Laboratory data

Experiments find that CaMn14SiO24 (I41/acd, braunite-2Q) has a unit cell of a = 9.424 Å, c = 37.78 Å.